Values from experiment

| compound | unit cell, lab-measured |
|---|---|
| SiC (hexagonal, 300 K) | a = 3.086 Å, c = 15.117 Å |
| (H3O)2SO4 (83 K) | a = 13.008 Å, b = 7.979 Å, c = 14.881 Å |
| PbFe4O7 (γ) | a = 11.86 Å, c = 47.14 Å |
| Y2Mg3Ge3O12 (garnet) | a = 12.21 Å |